BaMo₆Se₈ is a metallic conductor, and has no band gap.

Thallium arsenic selenide is a semiconductor with a band gap of approximately 1.3 eV.